Values from experiment

## SrS (Fm-3m, NaCl type)
Experimental results
density: 3.7 g/cm³

## Pt (Fm-3m, fcc, 293 K)
Experimental results
density: 21.41 g/cm³

## Ag3Pb2Sb3S8 (diaphorite, monoclinic, calculated from X-ray cell)
Experimental results
density: 6.06 g/cm³

## UO2 (Fm-3m, fluorite, theoretical (X-ray) density, 298 K)
Experimental results
density: 10.956 g/cm³

## Cu2ZnGeSe4 (I-42m, stannite)
Experimental results
density: 5.52 g/cm³

## Yb (near room temperature, 298 K)
Experimental results
density: 6.9 g/cm³

## MgSO4(H2O)7 (epsomite, 293 K)
Experimental results
density: 1.68 g/cm³

## Ca2Mg(AsO4)2(H2O)2 (talmessite)
Experimental results
density: 3.5 g/cm³

## KH2PO4 (tetragonal)
Experimental results
density: 2.338 g/cm³

## Ba5(H2O)32Zn5SnSe4(SnSe4)4 (monoclinic, calculated from X-ray cell)
Experimental results
density: 3.285 g/cm³

## Nb0.4Re0.6 (I-43m, α-Mn type)
Experimental results
density: 15.3 g/cm³

## Sm2Pb4Se7 (cubic, experimental, not X-ray density)
Experimental results
density: 7.96 g/cm³

## CaCN2 (293 K)
Experimental results
density: 2.29 g/cm³

## Cu2ZnSiSe4 (Pmn21, wurtz-stannite, 300 K)
Experimental results
density: 5.242 g/cm³

## Ta3B4 (δ, orthorhombic, theoretical density)
Experimental results
density: 13.6 g/cm³

## Li (Im-3m, bcc, given as specific gravity, 273 K)
Experimental results
density: 0.5 g/cm³